compound, source, grain-boundary energy [J/m²]
"Cu (general grain boundary, generally at elevated temperature)", experimental, 0.625
"Ni (fcc, high-angle grain boundary)", experimental, 0.866